Experiments find that Zr (polycrystal, β, for Mn, 1233 to 1433 K) has an activation energy of diffusion of 34 kcal/mol.

Experiments find that Ag (infinite dilution, for In) has an activation energy of diffusion of 41 kcal/mol.

Experiment gives W (chemical diffusion, for Li, 1363 to 1503 K) an activation energy of diffusion of 42 kcal/mol.

Experiments find that Fe (polycrystal, α, paramagnetic, for Sn, 1073 to 1183 K) has an activation energy of diffusion of 53 kcal/mol.

Experiment gives Cu (polycrystal, for Cu, 1123 to 1323 K) an activation energy of diffusion of 50 kcal/mol.

Experiment gives Fe0.6Pt0.4 (polycrystal, for Pt, 1053 to 1693 K) an activation energy of diffusion of 69 kcal/mol.

Experiment gives Al2O3 (for Rn) an activation energy of diffusion of 70 kcal/mol.

Experiment gives U (γ, chemical diffusion, for Si, 1123 to 1323 K) an activation energy of diffusion of 45 kcal/mol.